Experimental results

Task: give the experimental result for Se (monoclinic, 298.15 K).
Answer: formation enthalpy 2.14 kJ/mol

Q: What formation enthalpy has been measured for CeAl2 (298 K)?
A: -175.73 kJ/mol.